Laboratory data

According to lab measurements, FeSO4(H2O)7 (monoclinic, monoclinic, unique axis along z) has an elastic constant C16 of -2 GPa.

According to lab measurements, NaBi(MoO4)2 (I41/a, scheelite type) has an elastic constant C16 of -11 GPa.